composition, source, density [g/cm³]
Ga (293 K), measured, 5.9